Laboratory data

Measurements on UPt2Ge2 (P4/nmm, CaBe2Ge2 type) yield a Curie-Weiss temperature of -52 K.
By experiment, one obtains for ErCoSi2 (Cmcm, CeNiSi2 type) a Curie-Weiss temperature of -17 K.